Experimental results

Experiment gives O2 (O2 V (orthorhombic), to O2 VI (ε, monoclinic)) a transition pressure of 8 GPa. Experiment gives CdS (P63mc, wurtzite, to rocksalt, hydrostatic pressure) a transition pressure of 2.3 GPa. Experiments find that Ce (mC4-Ce, to tI2-In type, 298 K) has a transition pressure of 12.2 GPa. Experiments find that ZnS (metallization) has a transition pressure of 14.7 GPa. Experiments find that Fe (Im-3m, bcc, to hcp, approximate) has a transition pressure of 13 GPa. Experiment gives Tm2O3 (Ia-3, cubic C-type, to monoclinic B-type, 298 K) a transition pressure of 7 GPa. Experiments find that GaP (F-43m, zincblende, to high-pressure phase GaP-II, revised pressure scale) has a transition pressure of 22 GPa. Experiments find that Fe2SiO4 (olivine, to spinel, 1473 K) has a transition pressure of 6 GPa. Experiments find that Co(OH)2 (to amorphous) has a transition pressure of 11.2 GPa. Experiments find that AgInSe2 (chalcopyrite, to disordered NaCl structure, 300 K) has a transition pressure of 2.4 GPa. Experiments find that Sc2(WO4)3 (Pbcn, orthorhombic, to monoclinic P2_1/a, approximate (± 0.3 GPa), 298 K) has a transition pressure of 0.6 GPa. Experiments find that ZrO2 (monoclinic, to orthorhombic, methanol pressure medium, 298 K) has a transition pressure of 3.5 GPa. Experiments find that ZrW2O8 (cubic, to orthorhombic P212121) has a transition pressure of 0.21 GPa. Experiment gives Cd0.7Mn0.3Te (F-43m, powder, zincblende, to rocksalt (B1)) a transition pressure of 2.8 GPa. Experiments find that Sn (I, to Sn II, onset of forward transition, 298 K) has a transition pressure of 9.4 GPa. Experiments find that In (In-I (tI2), to In-II (oF4), 298 K) has a transition pressure of 45 GPa. Experiment gives Pr (oS4, to oP4) a transition pressure of 147 GPa. Experiments find that ZnTe (Cmcm, to uncharacterised structure, on pressure increase, 298 K) has a transition pressure of 85 GPa. Experiments find that Sn (I4/mmm, γ-Sn, Sn-III (tI2-Pa), to Sn-IV (oI2, structure uncertain); lower stability limit of new phase, 298 K) has a transition pressure of 32 GPa. Experiment gives KBr (high-pressure phase, back to low-pressure phase, on decompression, hydrostatic) a transition pressure of 1.52 GPa. Experiments find that Y (P63/mmc, hcp (hP2-Mg type), to hR3-Sm type, 298 K) has a transition pressure of 12 GPa. Experiments find that TbPO4 (I41/amd, zircon, approximate; first-order, to a lower-symmetry structure) has a transition pressure of 9.5 GPa. Experiments find that KCN (between modifications III and IV, 323 K) has a transition pressure of 2.3085 GPa. Experiment gives FeOOH (goethite (α), to isostructural low-spin phase, first-order) a transition pressure of 45 GPa. Experiment gives BaSO4 (Pnma, barite, to unspecified high-pressure phase, 298 K) a transition pressure of 10 GPa. Experiment gives CaFeAsF (Cmme, powder, orthorhombic Cmma, to monoclinic P2/n, on increasing pressure, 40 K) a transition pressure of 13.7 GPa. Experiments find that KHSO4 (II, to IV, 473.2 K) has a transition pressure of 0.177 GPa. Experiments find that H2O (ice VI, to ice VII, 320 K) has a transition pressure of 2 GPa. Experiments find that ZrSiO4 (I41/amd, zircon, to reidite (scheelite structure), static compression, 298 K) has a transition pressure of 23 GPa. Experiment gives CdS (P63mc, wurtzite, to NaCl-type, approximate) a transition pressure of 3 GPa. Experiment gives LiCd (Fd-3m, NaTl type, to CsCl structure) a transition pressure of 11 GPa. Experiment gives Zn0.84Be0.16Se (F-43m, zinc blende, to rock salt (metallic), onset, increasing pressure, 298 K) a transition pressure of 21.1 GPa.